Reported measurements

Task: give the experimental result for SiC (F-43m, β (zincblende)).
Answer: heat capacity 29 J/(mol K)